Measured properties

formula, source, Curie-Weiss temperature [K]
LuVO3, experimental, -250
"VBr2 (P-3m1, CdI2 type, from high-temperature susceptibility)", experimental, -335
CuBrLaNb2O7, experimental, -5.1
Fe (bcc), experimental, 1093